Experimental results

Experiments find that ZnPbSiO4 (at 589 nm, greatest principal value) has a refractive index of 1.96.